When Fe2B (I4/mcm, C16, for B) is measured, the hyperfine field is 28.2 kOe. When Y(Mn0.7Fe0.3)12 (I4/mmm, 8j site, for Fe, 78 K) is measured, the hyperfine field is 37 kOe. When FeOOH (β, for Fe, 77 K) is measured, the hyperfine field is 466 kOe. Researchers measured Fe3O4 (averaged Fe3+/Fe2+ site, for Fe, 300 K) and found that its hyperfine field is 450 kOe. Researchers measured Fe2B (polycrystal, bct, nanocrystalline phase in crystallized Fe78Si9B13, for Fe) and found that its hyperfine field is 240 kOe. When Ni3Mn (Pm-3m, Cu3Au type, ordered, for Mn, 0 K) is measured, the hyperfine field is 334.5 kOe. Researchers measured HoFe2H2 (powder, Fe site with 3 H nearest neighbours, for Fe) and found that its hyperfine field is 174 kOe. Researchers measured Fe5C2 (χ, site with intermediate field, for Fe, 298 K) and found that its hyperfine field is 184 kOe. Researchers measured Fe3O4 (tetrahedral site, for Fe, 300 K) and found that its hyperfine field is 500 kOe. Researchers measured Fe5C2 (powder, χ-carbide, site III, phase in used catalyst, for Fe, 295 K) and found that its hyperfine field is 114 kOe. When Eu0.4Gd0.6FeO3 (for Fe, 298 K) is measured, the hyperfine field is 502.4 kOe. Researchers measured Fe0.91C0.09 (martensite, Fe without nn or nnn C, for Fe, 77 K) and found that its hyperfine field is 350 kOe. Researchers measured Yb6Fe23 (Fm-3m, Th6Mn23 type, f2 site, for Fe, 4.2 K) and found that its hyperfine field is 249 kOe. Researchers measured CoAl0.1Fe1.9O4 (Fd-3m, spinel, tetrahedral A site, for Fe, 4.2 K) and found that its hyperfine field is 513 kOe. Researchers measured MnSb (for Sb, 273 K) and found that its hyperfine field is 352.5 kOe. Researchers measured Ni2MnSb (Fm-3m, L21, dilute 1% Sn-119 dopant, positive sign, for Sn, 77 K) and found that its hyperfine field is 53 kOe.